Reported measurements

- ZnS (cubic, point group -43m): refractive index (measured) 2.4
- BaTiSi3O9 (at 589 nm, benitoite, single listed value): refractive index (measured) 1.8